Measured properties

When Al2O3 (film, at 1 kHz, evaporated film, 1.5 um thick) is measured, the static permittivity is 8.8.

When La0.6667Ca0.6667Zr0.3333Ti0.3333O3 (ceramic, at microwave frequency) is measured, the static permittivity is 18.

When PbZn0.3067Nb0.6133Ti0.08O3 (constant stress, [001] oriented, along [001]) is measured, the static permittivity is 7000.

Researchers measured CaO and found that its static permittivity is 12.

When BaTi0.45Ni0.275W0.275O3 (ceramic, microwave frequency) is measured, the static permittivity is 22.

Researchers measured TiO2 (P42/mnm, film, rutile, 200 nm film on Pt) and found that its static permittivity is 100.

When Si3N4 (amorphous, film, approximate, nominal SiN) is measured, the static permittivity is 7.

Researchers measured Al2O3 (ceramic) and found that its static permittivity is 9.3.